| Compound | Gap (eV) |
|---|---|
| MnTe | 1.3 |
| Pr0.5Sr0.5MnO3 | 0.3 |